Values from experiment

According to lab measurements, Cd (P63/mmc, hcp, 298 K) has a density of 8.6 g/cm³.
According to lab measurements, Ti (polycrystal, alpha, commercially pure) has a density of 4.51 g/cm³.
According to lab measurements, Cr2B (I4/mcm, CuAl2 type, theoretical (X-ray) density) has a density of 6.53 g/cm³.
In the laboratory, Ba6Gd2Al4O15 (theoretical full density) shows a density of 5.72 g/cm³.
According to lab measurements, Cu2BaSnSe4 (orthorhombic, X-ray density) has a density of 5.501 g/cm³.
In the laboratory, Mo0.66Re0.34 (Im-3m, bcc, nominal Mo-50Re by weight) shows a density of 13.7 g/cm³.
According to lab measurements, K3Cu3FeO2(SO4)4 (klyuchevskite, from X-ray cell) has a density of 3.02 g/cm³.
According to lab measurements, Cd (hex) has a density of 8.65 g/cm³.